Laboratory data

[lab-measured] SiO2 (amorphous, fused silica, microwave substrate): static permittivity = 3.8